## Ag2S (P21/c, acanthite, bulk, 298 K)
Experimental results
linear thermal expansion coefficient: 20 10⁻⁶/K

## Ti3GeC2 (312 MAX phase, along c)
Experimental results
linear thermal expansion coefficient: 9.7 10⁻⁶/K

## Pr (α, along c, 298 K)
Experimental results
linear thermal expansion coefficient: 11.2 10⁻⁶/K

## C (cubic, 300 K)
Experimental results
linear thermal expansion coefficient: 1 10⁻⁶/K

## AlN (powder, along c, 298 K)
Experimental results
linear thermal expansion coefficient: 3.4 10⁻⁶/K

## Nb4AlC3 (ceramic, hot pressed, 473 to 1373 K)
Experimental results
linear thermal expansion coefficient: 7.2 10⁻⁶/K

## Cr2O3 (polycrystal, 298 to 1273 K)
Experimental results
linear thermal expansion coefficient: 8.6 10⁻⁶/K

## ZrSiO4 (I41/amd, ceramic, zircon, mean up to 1400 C, approximate)
Experimental results
linear thermal expansion coefficient: 4.5 10⁻⁶/K

## Al2O3 (ceramic, cutting-tool grade)
Experimental results
linear thermal expansion coefficient: 7 10⁻⁶/K

## Se (gray)
Experimental results
linear thermal expansion coefficient: 36.9 10⁻⁶/K

## Mg2Al4Si5O18 (cordierite, 373 to 1273 K)
Experimental results
linear thermal expansion coefficient: 2.6 10⁻⁶/K

## WC (mean, 293 to 973 K)
Experimental results
linear thermal expansion coefficient: 6.2 10⁻⁶/K